Measurements on Ge (Fd-3m, diamond cubic, 300 K) yield a heat capacity of 5.59 cal/(mol K).

Measurements on B (mean between 0 and 100 C, 273 to 373 K) yield a heat capacity of 3.1 cal/(mol K).

Measurements on ZnSO4(H2O)7 (298 K) yield a heat capacity of 91.17 cal/(mol K).

Measurements on La (298 K) yield a heat capacity of 6 cal/(mol K).

Measurements on Na2CO3 (298 K) yield a heat capacity of 26.4 cal/(mol K).

By experiment, one obtains for W5Si3 (293 K) a heat capacity of 43.31 cal/(mol K).

Measurements on Ce2(SO4)3 (constant value given for the temperature range, 273 to 373 K) yield a heat capacity of 66.4 cal/(mol K).

By experiment, one obtains for ThCl4 (298 K) a heat capacity of 28.86 cal/(mol K).